Laboratory data

composition & method & density [kg/m³] \\
\hline
Co0.4930Al0.5030 (Pm-3m, polycrystal, B2) & experiment & 5960 \\
MgO (600 K) & experiment & 3520 \\
ZrO2 (P42/nmc, tetragonal, calculated from lattice parameters, 1425 K) & experiment & 5850 \\
Cu0.7Zn0.3 (brass, 70% Cu 30% Zn, 298 K) & experiment & 8600 \\
PbS (cubic) & experiment & 7500 \\
Cu (polycrystal, wrought, oxygen-free, 99.99+% purity) & experiment & 8940 \\
B (R-3m, β-rhombohedral) & experiment & 2340 \\
Mn3O4 (I41/amd, hausmannite, distorted spinel type) & experiment & 4860 \\
Ca (α fcc, 298 K) & experiment & 1550 \\
Pt0.909Rh0.091 (annealed, composition converted from wt%, 273.15 K) & experiment & 20600 \\
SbF3 (294 K) & experiment & 4380 \\
Mg (hcp, solid at the melting point) & experiment & 1660 \\
Ag4P2O7 & experiment & 5300 \\
CaMoO4 (tetragonal 4/m) & experiment & 4260 \\
LiAlSi2O6 (C2/m, spodumene) & experiment & 3150 \\
(NH4)2MoO4 (monoclinic, 298 K) & experiment & 2280 \\
N2O5 (solid, 298 K) & experiment & 2000 \\
Na2SO4 (323 to 373 K) & experiment & 2700 \\
Cu (whisker) & experiment & 8920 \\
NaAl(SO4)2(H2O)12 & experiment & 1670 \\
Mo2C (P63/mmc, β, Fe2N type) & experiment & 9180 \\
H2O (ice, 233.15 K) & experiment & 922 \\
Al (99.992% Al (AA 1199)) & experiment & 2710 \\
Mn & experiment & 7340 \\
ZnO (hexagonal, 293 K) & experiment & 5610 \\
PbMg0.2333Nb0.4667Ti0.3O3 (298 K) & experiment & 8040 \\
Cu (300 K) & experiment & 8900 \\
SiC (approximate) & experiment & 3210 \\
SiO2 (amorphous, fused silica) & experiment & 2210 \\
Pb(Mg0.2333Nb0.4667Ti0.3)O3 & experiment & 8090 \\
RbCl (cubic) & experiment & 2800 \\
Yb2Si2O7 (C2/m, 293 K) & experiment & 6010 \\